## SiO2 (amorphous, at 850000 nm, fused silica, millimetre-wave)
Experimental results
refractive index: 1.95

## Pb5(AsO4)3Cl (at 589 nm, mimetite, in the basal plane)
Experimental results
refractive index: 2.147

## GaSe (at 632.8 nm, in the basal plane)
Experimental results
refractive index: 2.993

## KH2PO4 (at 530 nm, along c)
Experimental results
refractive index: 1.471

## Bi3.25La0.75Ti3O12 (film, at 800 nm)
Experimental results
refractive index: 2.39

## SiO2 (at 589 nm, low-temperature tridymite, mean index)
Experimental results
refractive index: 1.477

## AlN (at 250 nm, along c, 300 K)
Experimental results
refractive index: 2.504

## CdTe (at 589 nm)
Experimental results
refractive index: 2.982

## P (violet, monoclinic, long-wavelength limit)
Experimental results
refractive index: 2.6

## Hg2OCl (C2/m, at 671 nm, terlinguaite, middle principal value)
Experimental results
refractive index: 2.64

## Si (at 250 nm)
Experimental results
refractive index: 1.58

## Al2O3 (sapphire, approximate, birefringence neglected)
Experimental results
refractive index: 1.76

## C (Fd-3m, at 226 nm, diamond, close to the bandgap wavelength)
Experimental results
refractive index: 2.74

## BaSnO3
Experimental results
refractive index: 2.07

## CdS (at 633 nm, in the basal plane)
Experimental results
refractive index: 2.46

## CaSiO3 (at 589 nm, wollastonite-Tc, least principal value)
Experimental results
refractive index: 1.618